Values from experiment

formula	Young's modulus (experimental) [GPa]
(ZrO2)0.97(Y2O3)0.03 (ceramic, tetragonal, sintered, 298 K)	237
W (derived from single-crystal elastic compliances, along [100])	384.6
Al (commercially pure)	70.5
Ni (typical value)	210
Al2O3 (polycrystal, FP continuous fiber)	380
SiC (alpha, 293 K)	448
Cu60Hf25Ti15 (amorphous, bulk metallic glass)	124
SiO2 (amorphous, fused quartz, 293 K)	72